## Be2SiO4 (298.15 K)
Measured results
standard entropy: 64.19 J/(mol K)

## PbO2 (298 K)
Measured results
standard entropy: 72 J/(mol K)

## Yb2O3 (cubic, 298.15 K)
Measured results
standard entropy: 133.05 J/(mol K)

## ZnMoO4
Measured results
standard entropy: 133.72 J/(mol K)